Laboratory data

As2S3 (orpiment, 298 K) | measured | standard entropy 39.1 cal/(mol K)
NbC0.702 (S298 - S0, without zero-point entropy, 298 K) | measured | standard entropy 7.63 cal/(mol K)
Mn (SOL-A, 298 K) | measured | standard entropy 7.65 cal/(mol K)
VSi2 (298 K) | measured | standard entropy 14 cal/(mol K)